WC (simple hexagonal) was studied experimentally, and its Young's modulus equals 696 GPa.

C (amorphous, film, amorphous carbon, sputtered at -150 V bias, 4.1 GPa residual stress) was studied experimentally, and its Young's modulus equals 342.6 GPa.

As measured, Mo (wire) is found to have a Young's modulus of 360 GPa.

SiC (F-43m, film, 3C, single-crystal film on (100) Si, nanoindentation, 298 K) was studied experimentally, and its Young's modulus equals 433 GPa.

Si3N4 (ceramic, typical value) was studied experimentally, and its Young's modulus equals 276 GPa.

As measured, Si (orientation average) is found to have a Young's modulus of 165 GPa.

As measured, SiC (whisker, along fibre axis) is found to have a Young's modulus of 689 GPa.

Mg was studied experimentally, and its Young's modulus equals 43.8 GPa.